Task: give the experimental result for TlBr.
Answer: bulk modulus 22 GPa

Q: What bulk modulus has been measured for RbCl (Fm-3m, NaCl structure, adiabatic, 298 K)?
A: 16 GPa.

Task: give the experimental result for FeOOH (Pnma, goethite, second-order Birch-Murnaghan fit, K' fixed at 4, 298 K).
Answer: bulk modulus 126 GPa

Q: What bulk modulus has been measured for MgB2?
A: 151 GPa.

Q: What bulk modulus has been measured for Sr?
A: 12 GPa.

Q: What bulk modulus has been measured for In (isothermal)?
A: 40 GPa.

Task: give the experimental result for CaO (Fm-3m, rock salt, adiabatic, 298 K).
Answer: bulk modulus 112 GPa

Task: give the experimental result for MgO (Fm-3m, periclase, isothermal, reduced from shock compression).
Answer: bulk modulus 165 GPa

Task: give the experimental result for KBr.
Answer: bulk modulus 16 GPa

Task: give the experimental result for CeB6 (Pm-3m, CaB6 type).
Answer: bulk modulus 166 GPa

Task: give the experimental result for Mg2SiO4 (Pnma, forsterite (olivine), adiabatic, 298 K).
Answer: bulk modulus 130 GPa

Task: give the experimental result for BeO (Reuss value from measured single-crystal elastic constants, 298 K).
Answer: bulk modulus 249 GPa

Task: give the experimental result for CaTiO3 (perovskite, adiabatic aggregate value).
Answer: bulk modulus 177 GPa

Task: give the experimental result for KBr (adiabatic, 298 K).
Answer: bulk modulus 16 GPa

Task: give the experimental result for CdI2 (P-3m1, CdI2 type, adiabatic, Hill average from single-crystal constants, 298 K).
Answer: bulk modulus 19 GPa

Q: What bulk modulus has been measured for CaSO4(H2O)0.5 (powder, bassanite, second-order Birch-Murnaghan fit, 0-3 GPa, 298 K)?
A: 67 GPa.

Task: give the experimental result for ZrCo2.
Answer: bulk modulus 153 GPa

Q: What bulk modulus has been measured for U (polycrystal, as cast, 298 K)?
A: 121 GPa.

Task: give the experimental result for Sn19.3Cu4.7P22I8 (clathrate, 298 K).
Answer: bulk modulus 57 GPa

Task: give the experimental result for Li2SO4 (fcc, from elastic constants, 920 K).
Answer: bulk modulus 20 GPa

Q: What bulk modulus has been measured for C (fcc C60)?
A: 9.5 GPa.

Task: give the experimental result for Al (fcc, low-temperature limit).
Answer: bulk modulus 79 GPa

Task: give the experimental result for CsI (isothermal).
Answer: bulk modulus 12 GPa

Task: give the experimental result for CaMgSiO4 (Pnma, monticellite (olivine), adiabatic, 298 K).
Answer: bulk modulus 106 GPa

Q: What bulk modulus has been measured for SrO (polycrystal, cubic, isotropic average from single-crystal data, 293 K)?
A: 82 GPa.

Task: give the experimental result for ZnO (polycrystal, hexagonal, polycrystal average from single-crystal data, 293 K).
Answer: bulk modulus 143 GPa

Task: give the experimental result for CaMg(CO3)2 (R-3, dolomite, adiabatic, 298 K).
Answer: bulk modulus 95 GPa

Task: give the experimental result for Al67Ti25Ni8 (Pm-3m, L1_2).
Answer: bulk modulus 105 GPa

Q: What bulk modulus has been measured for SiO2 (C2/c, coesite, adiabatic, aggregate average from single-crystal constants, 298 K)?
A: 114 GPa.

Q: What bulk modulus has been measured for ZnAl2O4 (Fd-3m, gahnite, spinel, isothermal, K' fixed at 4, 298 K)?
A: 207 GPa.

Task: give the experimental result for NaBSi3O8 (reedmergnerite).
Answer: bulk modulus 69 GPa

Task: give the experimental result for Mg1.75SiH0.5O4 (wadsleyite, isothermal, K' fixed at 4, hydrous).
Answer: bulk modulus 153 GPa